Reported measurements

LiYF4 (I41/a, at 633 nm, in the basal plane) was studied experimentally, and its refractive index equals 1.5.

Ca3V10O28(H2O)17 (C2, at 589 nm, pascoite, least principal value) was studied experimentally, and its refractive index equals 1.8.

As measured, Nd(NO3)3(H2O)4 (at 589 nm, middle principal value) is found to have a refractive index of 1.5.

As measured, Cu (at 1750 nm) is found to have a refractive index of 0.83.